## Ir (4f7/2, for Ir)
Experimental results
core-level binding energy: 60.8 eV